Values from experiment

[lab-measured] LaCr0.8Mg0.2O3 (powder, orthorhombic GdFeO3 type): unit cell = a = 5.518 Å, b = 5.455 Å, c = 7.767 Å
[lab-measured] Na2CO3(H2O)10 (natron): unit cell = a = 12.83 Å, b = 9.03 Å, c = 13.44 Å
[lab-measured] NbGe2 (P6222, CrSi2 type): unit cell = a = 4.957 Å
[lab-measured] CdS (cubic cell): unit cell = a = 5.832 Å
[lab-measured] Fe3O4 (Fd-3m, powder, spinel, 298 K): unit cell = a = 8.378 Å
[lab-measured] Yb2Ge2O7 (P41212, powder, Er2Ge2O7 type): unit cell = a = 6.745 Å, c = 12.26 Å
[lab-measured] Fe3C (cementite): unit cell = a = 4.523 Å, b = 5.088 Å, c = 6.743 Å
[lab-measured] Nd (β-bcc, high-temperature phase): unit cell = a = 4.13 Å
[lab-measured] Hf0.248Zr0.752TiO4 (ceramic, low-temperature form, slowly cooled from 1200 C): unit cell = a = 4.797 Å, b = 5.453 Å, c = 5.032 Å
[lab-measured] Sr4Ho6(SiO4)6(OH)2 (P63/m, apatite): unit cell = a = 9.42 Å, c = 6.91 Å
[lab-measured] LaP (rock-salt): unit cell = a = 6.025 Å
[lab-measured] Al6(PO4)2(PO3OH)2(OH)8(H2O)4 (planerite): unit cell = a = 7.704 Å, b = 10.109 Å, c = 7.39 Å
[lab-measured] Nd2(SO4)3(H2O)8 (298 K): unit cell = c = 18.42 Å
[lab-measured] EuTe (Fm-3m, NaCl type): unit cell = a = 6.603 Å
[lab-measured] FeS (P63/mmc, powder, NiAs type, ball-milled, about 9 nm grains): unit cell = c = 5.76 Å
[lab-measured] LiNO2(H2O) (monoclinic): unit cell = a = 3.31 Å, b = 14.1 Å, c = 6.36 Å
[lab-measured] W3O (Pm-3n, A15): unit cell = a = 5.036 Å
[lab-measured] TcAl4 (monoclinic): unit cell = a = 5.1 Å, b = 17 Å, c = 5.1 Å
[lab-measured] Na2Mg(B6O8(OH)4)2(H2O)4 (aristarainite): unit cell = a = 18.886 Å, b = 7.521 Å, c = 7.815 Å
[lab-measured] Ge (Fd-3m, diamond, 99.9% purity, 293 K): unit cell = a = 5.648 Å
[lab-measured] Nd3Ru4Ge13 (Pm-3n, Pr3Rh4Sn13 type): unit cell = a = 9.056 Å
[lab-measured] Nb3Ni3C (Fd-3m, eta (filled Ti2Ni type)): unit cell = a = 11.698 Å
[lab-measured] NaVS2 (R-3m, α-NaFeO2 type, hexagonal axes): unit cell = a = 3.57 Å, c = 19.65 Å
[lab-measured] TbP (Fm-3m, NaCl type): unit cell = a = 5.686 Å